Some typical values of the band gap are 2.38 eV for MgEr2S4 and 2.4 eV for Y6Si2.5S14.